Laboratory data

Researchers measured HoN and found that its Curie temperature is 12.8 K.

When Co2SnO4 (Fd-3m, polycrystal, spinel, approximate; ferrimagnetic ordering, printed as Néel temperature TN) is measured, the Curie temperature is 41 K.

When Er is measured, the Curie temperature is 18.7 K.

When Fe5Ge3 (P63/mmc, B8_2) is measured, the Curie temperature is 480 K.

Researchers measured USbSe (P4/nmm, ZrSiS type) and found that its Curie temperature is 128 K.

Researchers measured NiFe2O4 (Fd-3m, ceramic, spinel, quenched from 1570 K) and found that its Curie temperature is 850 K.

Researchers measured Co0.075Ni0.925Fe2O4 and found that its Curie temperature is 871 K.

When Fe2B (I4/mcm, C16) is measured, the Curie temperature is 1015 K.

Researchers measured Ni (dilute Fe impurity as Mossbauer probe) and found that its Curie temperature is 629.4 K.

When GdNi3 (R-3m, polycrystal, NbBe3 type) is measured, the Curie temperature is 114 K.

Researchers measured FePt and found that its Curie temperature is 750 K.

Researchers measured MnSi (P213, B20, first-order transition to helical spin order) and found that its Curie temperature is 29.5 K.